formula, source, Curie temperature [K]
Fe1.9Ni0.1P, experimental, 343
Gd5Si2Ge2 (first-order magnetic and structural transition), experimental, 276
"NdFe10V2 (I4/mmm, ThMn12 type)", experimental, 570
LaFe11.7Si1.3, experimental, 180
Ni, experimental, 629
"NiCo2O4 (spinel, approximate)", experimental, 500
Fe72Y6B22 (amorphous), experimental, 535
GdNi5 (hexagonal), experimental, 31